Laboratory data

| formula | resistivity [μΩ cm], experimental |
|---|---|
| Cu (printed as conductivity, 273 K) | 1.54 |
| TiSi2 (film, C54, 90 nm arc-deposited film, after annealing at 915-950 C) | 20 |
| Cu (99.99% pure, 293 K) | 1.673 |
| Yb | 28.5 |